Measured properties

Task: give the experimental result for MoTe2 (2H, in the basal plane).
Answer: electronic permittivity 20.3

Task: give the experimental result for AlAs (cubic).
Answer: electronic permittivity 8.16

Q: What electronic permittivity has been measured for Si3N4 (amorphous, film)?
A: 4.

Q: What electronic permittivity has been measured for PtSb2 (Pa-3, pyrite, infrared, 360 K)?
A: 32.

Q: What electronic permittivity has been measured for Bi2Te3 (R-3m, trigonal, in the basal plane)?
A: 85.

Task: give the experimental result for Pb0.792Sn0.208Te (2.6e+18 carriers per cm³, p-type, 300 K).
Answer: electronic permittivity 40.5

Q: What electronic permittivity has been measured for RbCl (Fm-3m, NaCl type)?
A: 2.19.

Q: What electronic permittivity has been measured for GaP (cubic)?
A: 8.8.

Task: give the experimental result for GeSe (along c, 298 K).
Answer: electronic permittivity 14.4

Task: give the experimental result for AlSb (F-43m, zincblende).
Answer: electronic permittivity 10.24

Q: What electronic permittivity has been measured for PbSe (1e+17 carriers per cm³, bulk n-type, oscillator fit, 298 K)?
A: 23.

Task: give the experimental result for LaB6 (interband contribution separated from conduction electrons).
Answer: electronic permittivity 4.6

Task: give the experimental result for NaI (low temperature).
Answer: electronic permittivity 3.08

Task: give the experimental result for Ga0.28In0.72As (polycrystal, 300 K).
Answer: electronic permittivity 11

Q: What electronic permittivity has been measured for Te (square of the index at 7-20 um, along c)?
A: 36.

Task: give the experimental result for Rb2MnCl4 (I4/mmm, K2NiF4 type, in the basal plane, 80 K).
Answer: electronic permittivity 2.6

Q: What electronic permittivity has been measured for NaCl (at 589 nm, at sodium D line, not extrapolated to infinite wavelength)?
A: 2.385.

Q: What electronic permittivity has been measured for CaSO4(H2O)2 (gypsum, at optical frequencies, along b)?
A: 2.32.

Task: give the experimental result for CaO (Fm-3m, rocksalt).
Answer: electronic permittivity 3.33

Task: give the experimental result for CaO.
Answer: electronic permittivity 3.28

Q: What electronic permittivity has been measured for GaN (P63mc, wurtzite, along c, 300 K)?
A: 5.35.

Q: What electronic permittivity has been measured for NH4Cl (Pm-3m, CsCl type)?
A: 2.62.

Q: What electronic permittivity has been measured for SiC (cubic)?
A: 6.52.

Task: give the experimental result for GaAs (semi-insulating, average of two reflectance measurements, 298 K).
Answer: electronic permittivity 11